Values from experiment

Researchers measured CuP2 (2p3/2, for P) and found that its core-level binding energy is 129.6 eV. Researchers measured SiO2 (1s, C 1s set at 284.9 eV, for O) and found that its core-level binding energy is 532.9 eV.